Values from experiment

In the laboratory, Au (at 0.73-0.95 of melting point, for Pt) shows an activation energy of diffusion of 2.09 eV.

According to lab measurements, SiO2 (amorphous, for O) has an activation energy of diffusion of 1.3 eV.